Experimental results

MgBr2 (calculated X-ray density) by measurement -> density 3.855 g/cm³
NaF (villiaumite) by measurement -> density 2.8021 g/cm³
AcFO (298 K) by measurement -> density 8.28 g/cm³
VS (specific gravity) by measurement -> density 4.89 g/cm³
NaPO3 (sodium hexametaphosphate, glassy or granular) by measurement -> density 2.484 g/cm³
Sn (solid at the melting point) by measurement -> density 7.2 g/cm³
BeAl2O4 (chrysoberyl, flux-grown synthetic chrysoberyl) by measurement -> density 3.73 g/cm³
WI2 by measurement -> density 6.8 g/cm³
Ca5(PO4)3F (laser host, lightly Yb-doped) by measurement -> density 3.19 g/cm³
MnO (Fm-3m, manganosite, X-ray density from cell volume) by measurement -> density 5.365 g/cm³
C (amorphous, film, evaporated amorphous carbon, 0% sp3) by measurement -> density 1.9 g/cm³
Zn3(AsO4)2(H2O)8 by measurement -> density 3.33 g/cm³
Pb2P2S6 (monoclinic) by measurement -> density 4.79 g/cm³
Tl2SnAs2S6 (erniggliite, X-ray density) by measurement -> density 5.24 g/cm³
ZnSO4(H2O)7 (293 K) by measurement -> density 2.02 g/cm³
Mo2C (hexagonal, theoretical (fully dense)) by measurement -> density 9.12 g/cm³